Laboratory data

| compound | refractive index, experimental |
|---|---|
| Ba3GeO5 (at 589 nm, tetragonal, greatest principal value) | 1.9 |
| Ca2(HSiO4)(OH) (at 589 nm, α-dicalcium silicate hydrate, orthorhombic, middle principal value) | 1.6 |
| SiO2 (at 589 nm, γ-tridymite, least principal value) | 1.5 |
| Ag3AsS3 (proustite, mid-infrared) | 2.6 |
| As2S3 (amorphous, at 4000 nm) | 2.4 |
| KH2PO4 (at 400 nm, in the basal plane) | 1.5 |
| CaHBO3 (at 589 nm, sibirskite, greatest principal value) | 1.7 |
| Ca2Mg(B(OH)4)2(CO3)2(H2O)4 (P21/c, at 589 nm, carboborite, middle principal value) | 1.5 |
| Pb5(AsO4)3Cl (at 589 nm, mimetite, in the basal plane, 298 K) | 2.1 |
| PbBr2 (Pnma, at 589 nm, C23, least principal value) | 2.4 |
| Al(OH)3 (at 589 nm, doyleite, greatest principal value) | 1.6 |
| RbFe(SO4)2(H2O)12 (at 589 nm, alum, relative to air, 280 to 293 K) | 1.5 |
| CuGaTe2 (I-42d, chalcopyrite) | 3.3 |
| AlF3 (R32) | 1.4 |
| Y2(SO4)3(H2O)8 (at 589 nm, monoclinic, middle principal value) | 1.5 |
| Si3N4 (amorphous, film, at 365 nm) | 2.1 |
| Fe3Mg(OH)6Cl2 (R-3, at 589 nm, kuliginite, greatest principal value) | 1.7 |
| Al2SiO4F2 (Pnma, at 589 nm, topaz, greatest principal value) | 1.6 |
| KAlSi3O8 (at 486 nm, sanidine, least principal value) | 1.5 |
| SiO (at 589 nm) | 2 |
| GaAs (F-43m, at 600 nm, zincblende) | 3.9 |
| Na3Mn(PO4)(CO3) (P21/m, at 589 nm, sidorenkite, greatest principal value) | 1.6 |
| NaI | 1.9 |
| Rb2SeO4 (at 434 nm, orthorhombic, least principal value) | 1.6 |